Laboratory data

## Co (polycrystal, from Tc up to 1519 K, for Mn)
Measured results
diffusion prefactor D0: 0.011 cm²/s

## Ni (for Cu, 1048 to 1323 K)
Measured results
diffusion prefactor D0: 0.27 cm²/s

## Hf (Im-3m, β (bcc), for O)
Measured results
diffusion prefactor D0: 0.32 cm²/s

## Zn (dilute, for Cu, along c, 611 to 688 K)
Measured results
diffusion prefactor D0: 2.25 cm²/s

## Ge (for As, 973 to 1063 K)
Measured results
diffusion prefactor D0: 10.3 cm²/s

## InAs (for Se)
Measured results
diffusion prefactor D0: 13 cm²/s

## Ti3Al (α2, 25-35 at.% Al, for Al)
Measured results
diffusion prefactor D0: 2320 cm²/s

## MnPt3 (polycrystal, for Mn, 1026 to 1283 K)
Measured results
diffusion prefactor D0: 0.03 cm²/s

## SiO2 (amorphous, Type I vitreous silica, for Na, 523 to 873 K)
Measured results
diffusion prefactor D0: 0.37 cm²/s

## Mo0.16U0.84 (γ, interdiffusion, for Mo, 1123 to 1323 K)
Measured results
diffusion prefactor D0: 0.096 cm²/s

## Co (polycrystal, ferromagnetic region, for Ni, 1045 to 1321 K)
Measured results
diffusion prefactor D0: 0.34 cm²/s

## Cu0.454Ni0.546 (for Cu)
Measured results
diffusion prefactor D0: 2.3 cm²/s

## GaAs (film, thermal diffusion, zero bias, heavily Be-doped p+ layer (4e19 cm-3) in tunnel junction, for Be, 673 to 773 K)
Measured results
diffusion prefactor D0: 8.3e-07 cm²/s

## Cu (for Tl)
Measured results
diffusion prefactor D0: 0.71 cm²/s

## MgO (polycrystal, for O)
Measured results
diffusion prefactor D0: 4.5e-07 cm²/s

## Al (for Cu)
Measured results
diffusion prefactor D0: 0.65 cm²/s

## Ti (Im-3m, β, H2 at 760 mm Hg, for H, 1073 to 1273 K)
Measured results
diffusion prefactor D0: 0.00195 cm²/s

## ZrN0.78 (for N, 1873 to 2473 K)
Measured results
diffusion prefactor D0: 0.75 cm²/s

## Ti (β (bcc), low-temperature term of two-exponential fit, for Ti)
Measured results
diffusion prefactor D0: 0.000358 cm²/s

## Al0.2529Ni0.7471 (polycrystal, for Ni, 1173 to 1573 K)
Measured results
diffusion prefactor D0: 1 cm²/s

## Ni (dilute, for Au)
Measured results
diffusion prefactor D0: 2 cm²/s

## Nb0.05U0.95 (polycrystal, for U, 1223 to 1323 K)
Measured results
diffusion prefactor D0: 3.2e-06 cm²/s

## Ni (for B)
Measured results
diffusion prefactor D0: 0.0066 cm²/s

## Th (polycrystal, alpha, for Pa, 1043 to 1183 K)
Measured results
diffusion prefactor D0: 126 cm²/s

## LiF (Fm-3m, NaCl type, for F, 853 to 1103 K)
Measured results
diffusion prefactor D0: 200 cm²/s

## Si (intrinsic, single-negative-vacancy component, for As)
Measured results
diffusion prefactor D0: 22.9 cm²/s

## Si (amorphous, film, a-Si:H, 4.4 at.% H, p-type, 1e-2 B2H6/SiH4 in gas, grown in He-diluted silane, for H)
Measured results
diffusion prefactor D0: 0.006 cm²/s

## W (for Li, 1363 to 1503 K)
Measured results
diffusion prefactor D0: 5 cm²/s

## NiO (for O)
Measured results
diffusion prefactor D0: 50 cm²/s

## Mo0.199Nb0.801 (intrinsic diffusion coefficient, for Mo)
Measured results
diffusion prefactor D0: 1400 cm²/s

## Li (low-temperature term of two-exponential fit, for Li)
Measured results
diffusion prefactor D0: 0.038 cm²/s

## Na (for Na)
Measured results
diffusion prefactor D0: 0.72 cm²/s